In the laboratory, Ba4Sm9.333Ti18O54 (ceramic, at microwave frequencies) shows a static permittivity of 80.8.

According to lab measurements, K0.475Bi0.475Sr0.015La0.035Ti0.95Mn0.05O3 (103 K) has a static permittivity of 170.

According to lab measurements, Al2O3 (alumina, not sapphire; 50 Hz to 1 MHz, 293 to 373 K) has a static permittivity of 8.5.

In the laboratory, LiGaO2 (mm2, clamped, along b) shows a static permittivity of 6.